Laboratory data

Q: What ionisation energy has been measured for C (Fd-3m, diamond, photoelectric threshold, type IIb)?
A: 6 eV.

Q: What ionisation energy has been measured for SnO2 (film, undoped, spin-coated)?
A: 8.3 eV.

Task: give the experimental result for CdSe (P63mc, wurtzite).
Answer: ionisation energy 6.6 eV

Q: What ionisation energy has been measured for GaP ((110) face, 1x1 surface)?
A: 6 eV.

Task: give the experimental result for Zn2Mo3O8 (film, polycrystalline film, unintentionally n-type).
Answer: ionisation energy 6.3 eV

Task: give the experimental result for ZnSe (vacuum-cleaved surface).
Answer: ionisation energy 6.8 eV

Q: What ionisation energy has been measured for GaAs (photothreshold)?
A: 5.5 eV.

Task: give the experimental result for InP (sum of gap and electron affinity).
Answer: ionisation energy 5.7 eV

Q: What ionisation energy has been measured for Ar (solid)?
A: 14 eV.

Task: give the experimental result for Sn2S3 (300 K).
Answer: ionisation energy 4.7 eV

Q: What ionisation energy has been measured for ZnO (n-type)?
A: 7.3 eV.

Q: What ionisation energy has been measured for EuS (Fm-3m, cubic)?
A: 4 eV.

Q: What ionisation energy has been measured for GaAs ((100) face, average over various surface reconstructions)?
A: 5.5 eV.

Task: give the experimental result for InAs.
Answer: ionisation energy 5.3 eV

Task: give the experimental result for AgBr.
Answer: ionisation energy 6 eV

Task: give the experimental result for GaAs ((110) face, cleaved surface).
Answer: ionisation energy 5.6 eV